Experimental results

Researchers measured MoF6 (bcc) and found that its melting point is 291 K.

When MgF2 is measured, the melting point is 1536 K.